Reported measurements

Cu(UO2)2(PO4)2(H2O)8 (at 640 nm, metatorbernite, approximate, uniaxial positive) | measured | birefringence 0.004
Al2Si2O5(OH)4 (at 589 nm, kaolinite, gamma minus alpha) | measured | birefringence 0.005
SiO2 (at 329440 nm, quartz, at 910 GHz) | measured | birefringence 0.048
Li(N2H5)SO4 (Pna21, at 551 nm, orthorhombic, n_c - n_a, 298 K) | measured | birefringence 0.0037
HgS (at 589 nm, cinnabar, mean value, natural mineral) | measured | birefringence 0.35
Ca2B6O11(H2O)5 (colemanite) | measured | birefringence 0.029
BaTiO3 | measured | birefringence 0.07
Cs2Cu(SeO4)2(H2O)6 (at 589 nm, monoclinic Tutton's salt) | measured | birefringence 0.011
LiAlSi2O6 (at 589 nm, spodumene) | measured | birefringence 0.02
Tl2Cu(SeO4)2(H2O)6 (at 589 nm, monoclinic Tutton's salt) | measured | birefringence 0.032